Measurements on Cd0.15Hg0.85Te yield an electron mass of 0.007 m_e.

By experiment, one obtains for PbSe (Fm-3m, NaCl type, mass anisotropy 2, 4 K) an electron mass of 0.047 m_e.

Measurements on GaAs (density-of-states, 300 K) yield an electron mass of 0.066 m_e.

By experiment, one obtains for ZnSe (n-type, heavily doped) an electron mass of 0.17 m_e.

By experiment, one obtains for Ge (density-of-states, including 4 equivalent valleys) an electron mass of 0.55 m_e.

Measurements on HgTe (7e+15 carriers per cm³, 20 K) yield an electron mass of 0.03 m_e.

By experiment, one obtains for KI (Fm-3m, rock salt, band mass, not polaron mass) an electron mass of 0.33 m_e.

By experiment, one obtains for SrTiO3 (cubic, longitudinal) an electron mass of 6 m_e.